Reported measurements

When Fe2O3 (powder, α (hematite), relative to α-Fe; residual phase in ZnO+10 at.% Fe2O3 ball-milled 16 h, for Fe, 298 K) is measured, the isomer shift is 0.4 mm/s. Researchers measured MgO (periclase, Fe2+ dopant in MgO, relative to Fe foil, for Fe) and found that its isomer shift is 1 mm/s. When Pd (dilute 57Co/57Fe impurity in host, against iron metal at room temperature, for Fe) is measured, the isomer shift is 0.185 mm/s. Researchers measured Li0.86Fe0.05Ta0.95S2 (P-3m1, powder, 1T, relative to Fe metal; doublet 1 of 2, for Fe, 298 K) and found that its isomer shift is 0.77 mm/s. Researchers measured EuCl3 (against Eu2O3, for Eu, 298 K) and found that its isomer shift is -0.29 mm/s. Researchers measured Ti0.915Fe0.085 (powder, β, against Co-57 in stainless steel source at 20 C, for Fe, 1173 K) and found that its isomer shift is -0.56 mm/s. When EuCO3 (against Eu3+ in samarium oxide, Eu-151 21.6 keV, for Eu) is measured, the isomer shift is -14 mm/s. Researchers measured Si (substitutional Fe impurity, against alpha-Fe, for Fe, 298 K) and found that its isomer shift is -0.03 mm/s. When K4Fe(CN)6(H2O)3 (relative to metallic iron, for Fe, 77 K) is measured, the isomer shift is -0.016 mm/s. When NpCl4 (237Np, against NpO2(UO2) source, for Np, 77 K) is measured, the isomer shift is 1.7 mm/s. When NpCo2 (Fd-3m, cubic Laves phase, relative to NpO2, for Np, 1.7 K) is measured, the isomer shift is -17 mm/s. When FeAsO4 (powder, against sodium nitroprusside, for Fe, 298 K) is measured, the isomer shift is 0.6 mm/s. Researchers measured Sn(NCS)4 (against SnO2, for Sn, 80 K) and found that its isomer shift is 0.56 mm/s. Researchers measured Eu2O3 (cubic, relative to EuF3/SmF3; first of two listed values, for Eu) and found that its isomer shift is 0.88 mm/s. When K2FeF5 (powder, relative to iron metal at room temperature, for Fe, 77 K) is measured, the isomer shift is 0.52 mm/s. Researchers measured FeBr2(H2O)4 (relative to Fe metal, for Fe, 298 K) and found that its isomer shift is 1.22 mm/s. When OsO2 (36.2 keV line of 189Os, relative to 189Ir metal source, for Os) is measured, the isomer shift is 1.13 mm/s. When Cd0.99Fe0.01F2 (Fm-3m, fluorite, relative to Fe metal at 296 K, Fe2+ on cubic Cd site, for Fe, 296 K) is measured, the isomer shift is 1.444 mm/s. Researchers measured IBr (129I, relative to ZnTe source, for I, 80 K) and found that its isomer shift is 1.23 mm/s. When Fe3O4 (magnetite, octahedral B-site Fe2.5+, relative to iron, for Fe, 298 K) is measured, the isomer shift is 0.67 mm/s. Researchers measured Ba0.1La0.9CoO3 (relative to Fe metal; low-energy line, low-spin trivalent and tetravalent sites, for Fe, 574 K) and found that its isomer shift is 0.12 mm/s. When EuCO3 (151Eu, Eu2+, against Eu2O3, for Eu, 4.2 K) is measured, the isomer shift is -13.97 mm/s. When Ba0.5Dy0.5CoO3 (orthorhombic, high-energy line, 57Co-doped sample as source, against 310 stainless steel, for Fe, 472 K) is measured, the isomer shift is 0.2 mm/s. Researchers measured Fe3(PO4)2(H2O)8 (relative to iron metal, Fe site 1, for Fe, 295 K) and found that its isomer shift is 1.21 mm/s.